Values from experiment

formula & method & activation energy of ionic conduction [kcal/mol] \\
\hline
CsNbWO6 (ceramic, pyrochlore-related, for Cs, 573 to 973 K) & experiment & 13 \\
Zr0.92Yb0.16O2.08 (ceramic, 8 mol% Yb2O3, in Ar, below 700 C, for O, 673 to 973 K) & experiment & 30 \\
SiO2 (amorphous, vitreous silica, fused silica with about 0.12 wt% hydroxyl, K exchanged in, for K, 633 to 713 K) & experiment & 32 \\
Zr0.85Ca0.15O1.85 (ceramic, for O, 773 to 1673 K) & experiment & 28 \\
Zr0.84Ca0.16O1.84 (ceramic, sintered 2 h 1600 C, for O, 873 to 1523 K) & experiment & 29 \\
Zr0.9Sm0.2O2.1 (ceramic, for O, 1073 to 1573 K) & experiment & 22 \\
NaAl11O17 (beta alumina, nonstoichiometric, Na-rich; from Arrhenius plot of conductivity times T, for Na, 223 to 1073 K) & experiment & 3.7 \\
Na3AlF6 (cryolite, cubic, above 880 C; Na and F ions may both contribute) & experiment & 51 \\